Values from experiment

As (2p3/2, relative to valence band top, for As) | experimental | core-level binding energy 1323.6 eV
CuO (1s, C1s at 285.0 eV, for O) | experimental | core-level binding energy 530 eV
NH4ReO4 (4f7/2, for Re) | experimental | core-level binding energy 46.4 eV
La1.8Bi0.2Cu0.5Mn1.5O6 (Pnma, orthorhombic perovskite, O 1s, lattice oxygen, for O) | experimental | core-level binding energy 528.85 eV
Cu3Au (4d5/2, for Au) | experimental | core-level binding energy 334.8 eV
Hf0.59Sn0.27Ti0.34O2 (film, 3d3/2, PEALD film with C and Cl impurity, for Sn) | experimental | core-level binding energy 495.79 eV
Al2O3 (α, 2p, for Al) | experimental | core-level binding energy 73.85 eV
Lu2O3 (4s, for Lu) | experimental | core-level binding energy 506 eV